Laboratory data

composition & method & unit cell \\
\hline
Cd3As2 (P42/nmc, Zn3P2 type) & experiment & a = 8.945 Å, c = 12.65 Å \\